By experiment, one obtains for Rb1.9Sn4.8Bi10.3Se21 a melting point of 679 °C. Measurements on PdP2 (approximate) yield a melting point of 1150 °C.